Measured properties

formula, source, standard entropy [cal/(mol K)]
PdO (298 K), experimental, 9.4
"ZnBr2 (R-3m, CdCl2 type, 298 K)", experimental, 32.7
"CoSb (P63/mmc, NiAs type, 298 K)", experimental, 16.9
V (298 K), experimental, 7.02
AuI (298 K), experimental, 28.5
IBr (298 K), experimental, 33
"Na5P3O10 (II, 298 K)", experimental, 87.37
"VN (Fm-3m, NaCl type, 298 K)", experimental, 8.91
"HgO (yellow, 298 K)", experimental, 17.3
"BaO (nonstoichiometric phase, 298 K)", experimental, 16.8
Li2O2 (hexagonal), experimental, 13.5
"FePO4(H2O)2 (strengite, 298 K)", experimental, 40.9
CuBr (298.1 K), experimental, 22.8
KI (298 K), experimental, 24.9
In2S3 (298 K), experimental, 39.1
"V (Im-3m, bcc, 298 K)", experimental, 7.05